Reported measurements

formula	melting point (experimental) [°C]
Ca3(AsO4)2	1455